Values from experiment

Experiments find that TlCl has a shear modulus of 9.2 GPa. Experiment gives SiC (ceramic) a shear modulus of 190 GPa. Experiment gives Mg2Al4Si5O18 (ceramic, cordierite, bulk density 2.3 g/cm3, 0-1% water absorption) a shear modulus of 48 GPa. Experiment gives Ti (polycrystal, commercially pure, 99.5% Ti, annealed, 298 K) a shear modulus of 39 GPa.